compound, source, unit cell
"CuPrO2 (R-3m, delafossite)", experimental, "a = 3.75 Å, c = 17.09 Å"
Na3NbO4 (monoclinic), experimental, b = 12.85 Å